| compound | piezoelectric coefficient e14 [C/m²], lab-measured |
|---|---|
| TeO2 (tetragonal) | 0.22 |